formula	unit cell (experimental)
TiO (α, face-centred cubic)	a = 4.17 Å
In2Mo6Se6 (P63/m)	a = 8.881 Å
NaH3(SeO3)2 (298 K)	a = 10.35 Å, b = 4.84 Å, c = 5.84 Å
CsFeF4 (P4/nmm, phase II)	a = 7.787 Å, c = 6.54 Å
Bi2WO6 (orthorhombic)	a = 5.464 Å, b = 5.432 Å, c = 16.44 Å
Cu1.80Fe0.05S (fcc, single fcc phase at high temperature, 473 K)	a = 5.632 Å
TiO2 (P42/mnm, powder, rutile, sol-gel, annealed at 773 K, minority phase beside anatase)	a = 4.591 Å, c = 2.956 Å
LaSrMnO4 (I4/mmm, K2NiF4 type)	a = 3.804 Å, c = 13.1 Å
Re2O7 (powder)	b = 5.48 Å, c = 12.5 Å
Na2Au (tetragonal)	a = 7.417 Å, c = 5.522 Å
Ca5(PO4)3F (P63/m, fluorapatite)	a = 9.367 Å, c = 6.884 Å
CuPb4(SO4)O2(OH)4(H2O) (elyite)	b = 11.532 Å
KNa3SrSi8O19(H2O)4.3 (TR04, rhodesite series)	a = 6.57 Å, b = 23.723 Å, c = 7.022 Å
Cs4PbI6 (R-3c)	a = 14.528 Å, c = 18.313 Å
HgAl2Te4 (chalcopyrite type, tetragonal)	a = 5.992 Å, c = 12.09 Å
TaN0.80 (P-6m2, δ, WC type, unconfirmed phase)	a = 2.925 Å, c = 2.876 Å
Yb1.70Ni21B6 (Fm-3m, 298 K)	a = 10.624 Å
Gd3Co3Ga (W3CoB3 type)	a = 4.119 Å, b = 10.08 Å, c = 13.14 Å
Co (fcc, 298 K)	a = 3.55 Å
Bi2.5Nd0.5Ti1.5W0.5O9 (powder, orthorhombic Aurivillius m=2)	a = 5.392 Å, b = 5.374 Å, c = 24.842 Å
LaIr4P9Ge3 (Im-3, powder, filled skutterudite)	a = 8.193 Å
CoSbS (paracostibite)	b = 5.952 Å, c = 11.635 Å
KMg3FeSi3O10F2 (trioctahedral mica, idealized formula)	a = 5.329 Å, b = 9.23 Å, c = 10.219 Å
Ca6La2Ce2(SiO4)6 (P63/m, apatite)	a = 9.52 Å, c = 7 Å
Mg5Gd (β, fcc, equilibrium precipitate in Mg-Gd alloy)	a = 22.158 Å
Tl2Cu3FeSe4 (bukovite)	a = 3.976 Å, c = 13.7 Å
Pb4La6Si6O24(OH)2 (apatite, hydrothermally synthesized)	a = 9.8 Å, c = 7.26 Å
WSi2 (I4/mmm, C11b)	a = 3.214 Å, c = 7.83 Å
Ge8Sb2Te11 (cubic, metastable high-temperature modification)	a = 6.058 Å
TaSe2 (4Ha)	c = 25.5 Å
CoSe2 (Pa-3, C2 (pyrite type))	a = 5.86 Å
ZnTe (F-43m, zincblende)	a = 6.11 Å